Reported measurements

composition	stacking-fault energy (measured) [J/m²]
Co0.88Fe0.12 (intrinsic fault, 298 K)	0.035
Pt (fcc, intrinsic stacking fault)	0.322
Co (P63/mmc, hcp, 300 K)	0.025
Ag0.93Zn0.07 (intrinsic fault, 298 K)	0.018
Co (fcc, intrinsic fault, 773 K)	0.015
ZnTe (F-43m, zincblende, intrinsic)	0.016
Ti3Al (P63/mmc, α2, D0_19, superlattice intrinsic stacking fault, from dissociated dislocations)	0.069
Cu0.933Ge0.067 (intrinsic fault, 298 K)	0.013
Pb (fcc)	0.025
Al (intrinsic)	0.166
Ni3V (I4/mmm, DO_22, intrinsic stacking fault (ISF), analysed as cubic, 298 K)	0.026
BeO (P63mc, (0001) face, wurtzite, basal-plane fault)	0.041